Fe2TeO6 | experimental | Néel temperature 213 K
CsNiF3 | experimental | Néel temperature 2.664 K
Mn3Al2Ge3O12 (Ia-3d) | experimental | Néel temperature 6.65 K
MnSe0.8Te0.2 (Fm-3m, NaCl type) | experimental | Néel temperature 130 K